Measurements on La1.94Sr0.06CuO4 yield a superconducting temperature of 12 K.
Measurements on SnMo6Se8 (Chevrel phase) yield a superconducting temperature of 6.5 K.
Measurements on Bi2Sr2CuO6 (orthorhombic Bi-2201) yield a superconducting temperature of 10 K.
By experiment, one obtains for LaSb2 (onset of very broad anisotropic transition; full Meissner only below 0.25 K) a superconducting temperature of 2.5 K.
Measurements on Nb2AsC (MAX phase, approximate value) yield a superconducting temperature of 2 K.
Measurements on La (highest-Tc crystalline phase) yield a superconducting temperature of 6 K.
Measurements on K3C60 (fullerene) yield a superconducting temperature of 20 K.
Measurements on Os (hcp) yield a superconducting temperature of 0.71 K.
Measurements on SmO0.9F0.1FeAs yield a superconducting temperature of 55 K.
Measurements on W3Re (Pm-3n, A15) yield a superconducting temperature of 11 K.
Measurements on La1.85Sr0.15Cu0.99Zn0.01O4 (onset, oxygen content 4-y) yield a superconducting temperature of 32 K.
By experiment, one obtains for DyBa2Cu3O7 (average of several reports) a superconducting temperature of 92 K.